{"formula": "Ho", "source": "experimental", "Néel temperature [K]": 132.1}
{"formula": "HoMn2H2 (Fd-3m, C15, approximate)", "source": "experimental", "Néel temperature [K]": 265}
{"formula": "GdBrH2", "source": "experimental", "Néel temperature [K]": 2.5}
{"formula": "DyMn0.5Fe0.5O3 (orthorhombic, Mn/Fe sublattice ordering, canted (weak ferromagnetism))", "source": "experimental", "Néel temperature [K]": 327}
{"formula": "KMnCl3 (Pnma, α)", "source": "experimental", "Néel temperature [K]": 102}
{"formula": "ThU2S5", "source": "experimental", "Néel temperature [K]": 9}
{"formula": "FeOOH (α)", "source": "experimental", "Néel temperature [K]": 367}
{"formula": "MnCO3", "source": "experimental", "Néel temperature [K]": 34.5}
{"formula": "FeF2 (body-centred tetragonal magnetic ion lattice)", "source": "experimental", "Néel temperature [K]": 79}
{"formula": "Pt0.35Mn0.65 (approximate)", "source": "experimental", "Néel temperature [K]": 710}
{"formula": "YBa2Cu2.7Fe0.3O6.42 (powder)", "source": "experimental", "Néel temperature [K]": 440}
{"formula": "DyCoO3 (Pnma, GdFeO3 type, canted)", "source": "experimental", "Néel temperature [K]": 3.6}
{"formula": "GdBa2Cu3O6 (rare-earth sublattice ordering, for Gd)", "source": "experimental", "Néel temperature [K]": 2.2}
{"formula": "FeCl2 (R-3m, CdCl2 type)", "source": "experimental", "Néel temperature [K]": 24}
{"formula": "Cr2O3 (powder)", "source": "experimental", "Néel temperature [K]": 311}
{"formula": "EuFe2As2 (I4/mmm, ThCr2Si2 type, FeAs-layer magnetic/structural transition, RRR = 7)", "source": "experimental", "Néel temperature [K]": 190}